- Np3As4 (for Np, 0 K): ordered moment (measured) 1.7 μB